Reported measurements

Q: What Vickers hardness has been measured for MnO2 (pyrolusite, natural mineral, mean, microcrystalline)?
A: 292 kgf/mm².

Task: give the experimental result for In.
Answer: Vickers hardness 1 kgf/mm²

Task: give the experimental result for Th (polycrystal, 99.95% pure, iodide, annealed).
Answer: Vickers hardness 38 kgf/mm²

Task: give the experimental result for Fe0.717Al0.283 (approximate, 298 K).
Answer: Vickers hardness 250 kgf/mm²

Task: give the experimental result for W ((110) face, 200 g load, zone melted).
Answer: Vickers hardness 390 kgf/mm²

Task: give the experimental result for PbZr0.52Ti0.48O3 (film, nanocrystalline, aerosol-deposited at room temperature, unannealed).
Answer: Vickers hardness 530 kgf/mm²

Q: What Vickers hardness has been measured for Mo0.176W0.824 (300 K)?
A: 343 kgf/mm².

Task: give the experimental result for Mg (polycrystal, commercially pure, as cast, 0.25 kgf load).
Answer: Vickers hardness 37 kgf/mm²

Q: What Vickers hardness has been measured for TiB2 (ceramic, approximate value)?
A: 2500 kgf/mm².

Q: What Vickers hardness has been measured for Cr7C3 (hexagonal)?
A: 2100 kgf/mm².

Q: What Vickers hardness has been measured for Al (polycrystal, annealed)?
A: 25 kgf/mm².

Q: What Vickers hardness has been measured for Y3Al5O12 (ceramic)?
A: 1400 kgf/mm².

Task: give the experimental result for Fe38Ni39P14B6Al3 (amorphous).
Answer: Vickers hardness 750 kgf/mm²

Task: give the experimental result for CaCO3 (R-3c, (10-11) face, calcite, cleavage face, toward the side corners, 10 um indent diagonal, Meyer exponent 1.90).
Answer: Vickers hardness 161.4 kgf/mm²

Q: What Vickers hardness has been measured for CaCO3 (R-3c, calcite)?
A: 172 kgf/mm².

Q: What Vickers hardness has been measured for TiB2 (ceramic)?
A: 2200 kgf/mm².